composition, source, heat of adsorption [eV]
GaAs (for As2), measured, 0.38